Experimental results

| composition | cohesive energy [kJ/mol], lab-measured |
|---|---|
| ZnSO4 (enthalpy at 298 K, per formula unit, 298.15 K) | 2389 |
| Sc (sublimation enthalpy at 298.15 K, 298 K) | 381 |
| Be (standard enthalpy of atomisation, 298 K) | 324.3 |
| As (atomization enthalpy at 0 K, 0 K) | 302 |
| CaCO3 (standard enthalpy of atomization) | 2850 |
| As (sublimation enthalpy to atoms) | 302.5 |
| Yb (enthalpy of atomization at room temperature, 298 K) | 152 |
| As (standard enthalpy of atomization) | 287 |
| Sr (standard enthalpy of atomisation, not 0 K, 298 K) | 163.6 |
| H3BO3 (enthalpy of atomisation at 298 K, 298.15 K) | 3057.5 |
| Co (atomization enthalpy of standard state, 298 K) | 428.4 |
| Ti (sublimation enthalpy) | 470 |